Values from experiment

In the laboratory, MgF2 (298.15 K) shows a formation enthalpy of -268.4 kcal/mol.
In the laboratory, Tm2O3 (298 K) shows a formation enthalpy of -451.8 kcal/mol.